Measured properties

Measurements on NpCl3 (hexagonal) yield a unit cell of a = 7.42 Å, c = 4.282 Å.
Measurements on SiO2 (P41212, α-cristobalite) yield a unit cell of a = 4.98 Å, c = 6.95 Å.
Measurements on CeSi2 (I41/amd, ThSi2 type, 298 K) yield a unit cell of a = 4.192 Å.
By experiment, one obtains for MoN (hexagonal, superstructure cell with doubled axes) a unit cell of a = 5.725 Å, c = 5.608 Å.
Measurements on SiO2 (Pm-3n, melanophlogite, 298 K) yield a unit cell of a = 13.402 Å.
Measurements on MoN (hexagonal) yield a unit cell of a = 2.866 Å, c = 2.806 Å.
By experiment, one obtains for PrFeO3 (powder, 293 K) a unit cell of a = 5.483 Å, b = 5.578 Å.
Measurements on SrCe2S4 (cubic, solid solution, 50 mol% SrS in Ce2S3) yield a unit cell of a = 8.718 Å.
By experiment, one obtains for CuGd3GeS7 (hexagonal) a unit cell of a = 9.95 Å.
By experiment, one obtains for Al(OH)3 (bayerite) a unit cell of a = 4.716 Å, b = 8.679 Å, c = 5.06 Å.
By experiment, one obtains for CsBO2 a unit cell of c = 8.365 Å.
Measurements on Cd2Bi6S11 (monoclinic) yield a unit cell of a = 13.112 Å, b = 3.997 Å, c = 35.84 Å.